Q: What linear thermal expansion coefficient has been measured for Sn (I41/amd, powder, β (white tin), along c, 288 to 323 K)?
A: 32 10⁻⁶/K.

Q: What linear thermal expansion coefficient has been measured for CaCO3 (Pnma, aragonite, principal axis 1)?
A: 10 10⁻⁶/K.

Q: What linear thermal expansion coefficient has been measured for U (polycrystal, as cast, 293 to 373 K)?
A: 14 10⁻⁶/K.

Task: give the experimental result for NaF (90 to 300 K).
Answer: linear thermal expansion coefficient 23 10⁻⁶/K

Q: What linear thermal expansion coefficient has been measured for Al (293 to 873 K)?
A: 28 10⁻⁶/K.

Q: What linear thermal expansion coefficient has been measured for Fe3O4 (magnetite, 296 K)?
A: 11 10⁻⁶/K.

Task: give the experimental result for Cd (in the basal plane, 400 K).
Answer: linear thermal expansion coefficient 26 10⁻⁶/K

Q: What linear thermal expansion coefficient has been measured for SiO2 (amorphous, vitreous, nominal value of certified reference material, 293 K)?
A: 0.5 10⁻⁶/K.

Q: What linear thermal expansion coefficient has been measured for Y (P63/mmc, polycrystal, hcp, 298 to 1273 K)?
A: 10 10⁻⁶/K.

Task: give the experimental result for Pt0.9Ir0.1 (1673 K).
Answer: linear thermal expansion coefficient 13 10⁻⁶/K

Q: What linear thermal expansion coefficient has been measured for GaN (P63mc, wurtzite, mean, along a, 300 to 900 K)?
A: 5.6 10⁻⁶/K.

Q: What linear thermal expansion coefficient has been measured for SiC (ceramic, sintered, 5% porosity, 293 to 1673 K)?
A: 4.6 10⁻⁶/K.